Values from experiment

Experiment gives CaLa2S4 (cubic, 298 K) an elastic constant C11 of 98 GPa. Experiments find that Al2SiO4F2 (topaz) has an elastic constant C11 of 282 GPa. Experiments find that RbI (300 K) has an elastic constant C11 of 25.5 GPa. Experiment gives LiF (cubic, 298 K) an elastic constant C11 of 112 GPa.